CeO2 (298 K) | lab-measured | standard entropy 62.34 J/(mol K)
UO2 (cubic, 298 K) | lab-measured | standard entropy 77 J/(mol K)
TaC (Fm-3m, B1, 298 K) | lab-measured | standard entropy 42.4 J/(mol K)
ZnCl2 (tetragonal) | lab-measured | standard entropy 109 J/(mol K)
BaBr2(H2O)2 (298 K) | lab-measured | standard entropy 226 J/(mol K)
NbO2 (tetragonal, 298 K) | lab-measured | standard entropy 55 J/(mol K)
Li2S (cubic, 298 K) | lab-measured | standard entropy 60.7 J/(mol K)
Bi2Se3 (298 K) | lab-measured | standard entropy 240 J/(mol K)
MnF2 (tetragonal, 298 K) | lab-measured | standard entropy 93 J/(mol K)
CsCl (298.15 K) | lab-measured | standard entropy 97.5 J/(mol K)
NaOH(H2O) | lab-measured | standard entropy 99.5 J/(mol K)
HgO (red, hexagonal, 298 K) | lab-measured | standard entropy 73.6 J/(mol K)
Ca4Al2(OH)14(H2O)12 (298 K) | lab-measured | standard entropy 1120 J/(mol K)
Fe2O3 (hematite, 298 K) | lab-measured | standard entropy 87 J/(mol K)
Ag2O (cubic, 298 K) | lab-measured | standard entropy 121 J/(mol K)
KIO4 (298 K) | lab-measured | standard entropy 175.7 J/(mol K)